Reported measurements

## YbFeO3 (film, hexagonal, upper of two-step transition)
Lab-measured results
ferroelectric Curie temperature: 470 K